Laboratory data

composition & method & Curie temperature [K] \\
\hline
YbTiO3 & experiment & 39 \\
NpMn2 (Fd-3m, cubic Laves phase (MgCu2 type)) & experiment & 18 \\
Gd0.6Y0.4 (spiral to ferromagnetic transition) & experiment & 84 \\
Eu2In (first-order magnetoelastic transition) & experiment & 55 \\
Mg1.2Fe1.7Sb0.1O4 & experiment & 620 \\
Ba2FeReO6 (polycrystal, cubic double perovskite, ferrimagnetic transition) & experiment & 315 \\
Co (cubic) & experiment & 1400 \\
SmCu0.2Fe0.8O2.8F0.2 & experiment & 675 \\
Sc3In & experiment & 6 \\
NiFe2O4 (Fd-3m, inverse spinel) & experiment & 870 \\
GdPt2 & experiment & 37 \\
Sc2FeRuRh4B2 (approximate) & experiment & 350 \\